Experimental results

formula & method & band gap [eV] \\
\hline
Cu2S (film, formed by solid-state reaction of CuCl with CdS) & experiment & 1.2 \\
ZnTe (cubic, 298 K) & experiment & 2.2 \\
Cu3GdS3 (monoclinic, conductivity) & experiment & 1.62 \\
CdTe (band-to-band transition, high purity n-type, liquid helium temperature, photoluminescence, 4 K) & experiment & 1.61 \\
CdTe (direct, optical absorption, 300 K) & experiment & 1.49 \\
Zn0.94Ge0.94Ga0.12N2 (film, 20 nm film, cation disorder probable, XPS energy-loss onset) & experiment & 3.1 \\
AgBr (approximate) & experiment & 2.81 \\
Mg0.34Zn0.66O (P63mc, film, wurtzite, direct) & experiment & 4.0 \\